Measurements on Au (for Ag, 700 to 1000 K) yield an activation energy of diffusion of 168 kJ/mol.
Measurements on Ni (for H, 220 to 631 K) yield an activation energy of diffusion of 39 kJ/mol.
Measurements on CdS (for Cu, 673 to 823 K) yield an activation energy of diffusion of 70 kJ/mol.
By experiment, one obtains for Fe (Fm-3m, γ, fcc, for Ni) an activation energy of diffusion of 297 kJ/mol.
Measurements on SiO2 (amorphous, vitreous silica, IR Vitreosil, for O2, 1073 to 1323 K) yield an activation energy of diffusion of 113 kJ/mol.
By experiment, one obtains for FeO (approximate, iron-deficient Fe1-xO, for Fe) an activation energy of diffusion of 125 kJ/mol.
By experiment, one obtains for Cu (for Ru, 1221 to 1335 K) an activation energy of diffusion of 258 kJ/mol.
Measurements on Cu (polycrystal, for Sb, 1049 to 1349 K) yield an activation energy of diffusion of 180 kJ/mol.
By experiment, one obtains for Ni3Al (for W) an activation energy of diffusion of 463 kJ/mol.
By experiment, one obtains for Li (polycrystal, for Sn, 380 to 447 K) an activation energy of diffusion of 66 kJ/mol.
By experiment, one obtains for In2O3 (C-type, interstitial mechanism, for O) an activation energy of diffusion of 166 kJ/mol.
By experiment, one obtains for Ni (for O, 1123 to 1673 K) an activation energy of diffusion of 164 kJ/mol.
By experiment, one obtains for U (α, orthorhombic, for U, 853 to 923 K) an activation energy of diffusion of 168 kJ/mol.
Measurements on Cu0.95Zn0.05 (α, chemical interdiffusion coefficient, for Zn, 1053 to 1188 K) yield an activation energy of diffusion of 168 kJ/mol.
By experiment, one obtains for Pr (polycrystal, β, for In, 1075 to 1200 K) an activation energy of diffusion of 121 kJ/mol.
Measurements on Cu (for Sn, 953 to 1183 K) yield an activation energy of diffusion of 188 kJ/mol.